{"formula": "DyW0.5Ti1.5O6 (ceramic, microwave frequency)", "source": "lab-measured", "static permittivity": 35.6}
{"formula": "CsI", "source": "lab-measured", "static permittivity": 6.49}
{"formula": "SiO2 (quartz, citrine variety, in the basal plane)", "source": "lab-measured", "static permittivity": 4.55}
{"formula": "Ba3LaNb3O12 (ceramic, microwave frequency)", "source": "lab-measured", "static permittivity": 43.5}
{"formula": "CdCr2S4 (Fd-3m, spinel, 300 K)", "source": "lab-measured", "static permittivity": 9.79}
{"formula": "SiO2 (α-quartz, constant stress, rounded value)", "source": "lab-measured", "static permittivity": 5}
{"formula": "BeO (at 2 MHz, 293 K)", "source": "lab-measured", "static permittivity": 7.35}
{"formula": "RbCl0.8Br0.2 (298 K)", "source": "lab-measured", "static permittivity": 5.06}
{"formula": "La2MgTiO6 (ceramic, microwave frequency)", "source": "lab-measured", "static permittivity": 29}
{"formula": "Al2O3 (ceramic, microwave substrate material)", "source": "lab-measured", "static permittivity": 9.8}
{"formula": "NaCl (low audio frequency, 298 K)", "source": "lab-measured", "static permittivity": 5.9}
{"formula": "PbMg0.2233Nb0.4467Ti0.33O3 (constant stress (unclamped), poled along [001], along [001])", "source": "lab-measured", "static permittivity": 8200}
{"formula": "K3Li2Nb5O15 (film, epitaxial sputtered film)", "source": "lab-measured", "static permittivity": 140}
{"formula": "NiWO4 (epsilon22 component, 5-500 kHz, 298 K)", "source": "lab-measured", "static permittivity": 13.6}
{"formula": "Al2O3 (at 10 GHz, alumina wafer substrate)", "source": "lab-measured", "static permittivity": 9.8}
{"formula": "K2Mo2O7 (ceramic, microwave, conventionally sintered)", "source": "lab-measured", "static permittivity": 7.5}